Values from experiment

In the laboratory, NaClO3 (powder, 376 K) shows a linear thermal expansion coefficient of 44 10⁻⁶/K.

In the laboratory, Ir (fcc, 293 K) shows a linear thermal expansion coefficient of 6.6 10⁻⁶/K.

According to lab measurements, TiC (mean linear, 273 to 1273 K) has a linear thermal expansion coefficient of 7.4 10⁻⁶/K.

According to lab measurements, Si3N4 has a linear thermal expansion coefficient of 2.9 10⁻⁶/K.

In the laboratory, TiO (Fm-3m, cubic NaCl type) shows a linear thermal expansion coefficient of 7.6 10⁻⁶/K.

In the laboratory, C (polycrystal, graphite, pyrographite, oriented crystallites, in the basal plane) shows a linear thermal expansion coefficient of 0.66 10⁻⁶/K.

According to lab measurements, Pu (α, in the basal plane, 294 to 377 K) has a linear thermal expansion coefficient of 66 10⁻⁶/K.

According to lab measurements, CaMgSi2O6 (diopside, along c, 297 to 1273 K) has a linear thermal expansion coefficient of 6.5 10⁻⁶/K.